Laboratory data

Experiments find that CaMg(UO2)(CO3)3(H2O)12 (P21/m, swartzite, X-ray density from cell) has a density of 2.32 g/cm³.
Experiments find that NaI (cubic, 273 K) has a density of 3.667 g/cm³.
Experiments find that Cu3Sr8In4N5 (orthorhombic, calculated from X-ray cell) has a density of 5.26 g/cm³.
Experiments find that Fe2B has a density of 7.336 g/cm³.
Experiment gives SiO2 (amorphous, uncompacted vitreous silica) a density of 2.2 g/cm³.
Experiments find that FeAsS (arsenopyrite, natural mineral, slightly As-rich) has a density of 6.204 g/cm³.
Experiments find that Pb (cubic, 77 K) has a density of 11.548 g/cm³.
Experiments find that KCl (lightly Li-doped) has a density of 2 g/cm³.
Experiment gives NaOCN (R3m, F5_1 type) a density of 1.937 g/cm³.
Experiment gives H2O (ice II, high-pressure phase at atmospheric pressure, 100 K) a density of 1.18 g/cm³.
Experiment gives VI3 (293 K) a density of 5.14 g/cm³.
Experiments find that MoO3 (rhombic) has a density of 4.7 g/cm³.
Experiments find that NaNbO3 (lueshite) has a density of 4.44 g/cm³.
Experiments find that Sr2Ga2GeOS6 (tetragonal) has a density of 3.631 g/cm³.
Experiments find that CaO (Fm-3m, lime, cubic) has a density of 3.3 g/cm³.
Experiment gives Na2Si4O9 (ertixiite, cubic, calculated from X-ray cell) a density of 2.34 g/cm³.
Experiment gives Ag (approximate mean of several sources) a density of 10.505 g/cm³.
Experiments find that HAlO2 (Pnma, diaspore, X-ray density from cell) has a density of 3.38 g/cm³.
Experiments find that AlN (hexagonal, 298 K) has a density of 3.255 g/cm³.
Experiments find that Sb (trigonal, native mineral) has a density of 6.7 g/cm³.
Experiments find that NaPO3 (amorphous, melt-derived metaphosphate glass) has a density of 2.37 g/cm³.
Experiment gives TiO2 (I41/amd, anatase, mineral specific gravity) a density of 3.9 g/cm³.
Experiments find that In4(P2S6)3 (monoclinic, low-temperature, calculated from X-ray cell) has a density of 3.26 g/cm³.
Experiments find that Ag5SbS4 (stephanite, orthorhombic) has a density of 6.25 g/cm³.